formula	bulk modulus (experimental) [GPa]
LiBr (298 K)	23
BP (F-43m, zincblende)	173
N2 (δ, high-pressure phase, zero-pressure value)	3
Pd	184
Zr (298 K)	94.9
ZnO (polycrystal, hexagonal, polycrystal average from single-crystal data, 293 K)	143
Mg2SiO4 (isothermal, 1700 K)	95.2
TiO2 (P42/mnm, rutile, from high-pressure experiments)	209